Values from experiment

[experimental] SiO2 (amorphous, film, thermally grown gate dielectric on Si): breakdown field = 15 MV/cm
[experimental] AlN (P63mc, wurtzite): breakdown field = 1.2 MV/cm